{"formula": "SnO2 (film, 6e+19 carriers per cm³, sputtered at 100 C substrate, Hall, 298 K)", "source": "lab-measured", "electron mobility [cm²/(V s)]": 10}
{"formula": "GaAs (film, LPE epitaxial layer, highest value, 298 K)", "source": "lab-measured", "electron mobility [cm²/(V s)]": 9000}
{"formula": "La2.39Ca0.638Te4 (polycrystal, 1.4e+21 carriers per cm³, Hall, 298 K)", "source": "lab-measured", "electron mobility [cm²/(V s)]": 4.6}
{"formula": "InP (film, 3e+13 carriers per cm³, low-pressure MOVPE, residual doping, Hall, 300 K)", "source": "lab-measured", "electron mobility [cm²/(V s)]": 6000}
{"formula": "CuInTe2 (I-42d, 1.1e+17 carriers per cm³, chalcopyrite, n-type, annealed in In, Hall, 300 K)", "source": "lab-measured", "electron mobility [cm²/(V s)]": 189}
{"formula": "Hg0.84Cd0.16Te (film, 2e+15 carriers per cm³, n-type epitaxial layer, low-temperature plateau below 100 K, Hall, 20 K)", "source": "lab-measured", "electron mobility [cm²/(V s)]": 320000}
{"formula": "GaAs (F-43m, 1e+17 carriers per cm³, zincblende, 300 K)", "source": "lab-measured", "electron mobility [cm²/(V s)]": 4800}
{"formula": "ZnO (film, 7e+20 carriers per cm³, Al and H co-doped, reactively magnetron sputtered)", "source": "lab-measured", "electron mobility [cm²/(V s)]": 21}
{"formula": "CdS (1.3e+18 carriers per cm³, n-type, Ga-doped, Hall, 298 K)", "source": "lab-measured", "electron mobility [cm²/(V s)]": 256}
{"formula": "CdIn2S4 (4.8e+17 carriers per cm³, grown from melt with S excess, Hall, 120 K)", "source": "lab-measured", "electron mobility [cm²/(V s)]": 100}
{"formula": "SiC (F-43m, film, 8.2e+17 carriers per cm³, 3C, N-doped, Hall)", "source": "lab-measured", "electron mobility [cm²/(V s)]": 186}
{"formula": "SiC (P63mc, 2e+16 carriers per cm³, 6H, n-type, 873 K)", "source": "lab-measured", "electron mobility [cm²/(V s)]": 34}
{"formula": "InN (F-43m, film, 1e+20 carriers per cm³, zincblende, n-type, plasma-assisted MBE on GaAs)", "source": "lab-measured", "electron mobility [cm²/(V s)]": 220}
{"formula": "HgTe (F-43m, zincblende)", "source": "lab-measured", "electron mobility [cm²/(V s)]": 26500}
{"formula": "PbSe (Fm-3m, rock-salt, high-purity, 300 K)", "source": "lab-measured", "electron mobility [cm²/(V s)]": 1500}
{"formula": "SiC (F-43m, 1e+16 carriers per cm³, 3C, n-type, donor doping 1e16 cm-3, 300 K)", "source": "lab-measured", "electron mobility [cm²/(V s)]": 750}